Laboratory data

## CdBr2
Lab-measured results
formation enthalpy: -316 kJ/mol

## Co(NO3)2(H2O)6 (298 K)
Lab-measured results
formation enthalpy: -2220 kJ/mol

## CaAl2Si2O7(OH)2(H2O) (lawsonite, 298 K)
Lab-measured results
formation enthalpy: -4860 kJ/mol

## Nd2(WO4)3
Lab-measured results
formation enthalpy: -4580 kJ/mol